Laboratory data

NH4Cl (solid, extrinsic, Sr-doped, for H) by measurement -> activation energy of ionic conduction 2.8 kcal/mol
Cu4CdCl6 (for Cu, 643 K) by measurement -> activation energy of ionic conduction 6 kcal/mol
CsTaWO6 (ceramic, pyrochlore-related, for Cs, 573 to 973 K) by measurement -> activation energy of ionic conduction 18 kcal/mol
CuI (for Cu, 723 K) by measurement -> activation energy of ionic conduction 3.7 kcal/mol
AgBr (fcc, for Ag) by measurement -> activation energy of ionic conduction 7 kcal/mol
Zr0.84Ca0.16O1.84 (Fm-3m, ceramic, fluorite, in Ar, for O, 1073 to 2273 K) by measurement -> activation energy of ionic conduction 34 kcal/mol